Measured properties

- LiBaF3 (cubic, Hill average of single-crystal elastic constants, 293 K): longitudinal speed of sound (measured) 5.082 km/s